Researchers measured NaAlSi3O8 (low albite, 298 K) and found that its formation enthalpy is -937.15 kcal/mol.
Researchers measured Zr5Si3 (Ti5Si3 type, 298 K) and found that its formation enthalpy is -146.7 kcal/mol.
Researchers measured Rh2O (298 K) and found that its formation enthalpy is -22.7 kcal/mol.
When CdSeO3 (298 K) is measured, the formation enthalpy is -139.1 kcal/mol.
When WO3 (298 K) is measured, the formation enthalpy is -200.84 kcal/mol.
Researchers measured InAs (298 K) and found that its formation enthalpy is -13.5 kcal/mol.
Researchers measured POBr3 (relative to white phosphorus) and found that its formation enthalpy is -114.6 kcal/mol.
When Mg2Sn is measured, the formation enthalpy is -17 kcal/mol.
Researchers measured S (monoclinic, relative to rhombic S, 298 K) and found that its formation enthalpy is 0.08 kcal/mol.
Researchers measured P2S3 (relative to white phosphorus) and found that its formation enthalpy is -19.2 kcal/mol.
Researchers measured Mg3Bi2 and found that its formation enthalpy is -36.5 kcal/mol.
When Na2SiO3 (298 K) is measured, the formation enthalpy is -372.2 kcal/mol.